formula, source, superconducting temperature [K]
Ca0.1WO3, measured, 3.4